Reported measurements

formula, source, refractive index
PbMoO4 (along c), measured, 2.3
TiO2 (average index), measured, 2.7
"CaMgSi2O6 (C2/c, at 589 nm, diopside, natural crystal from Ala, not iron-free, least principal value)", measured, 1.7
"LiAlSi2O6(H2O) (at 589 nm, bikitaite, least principal value)", measured, 1.5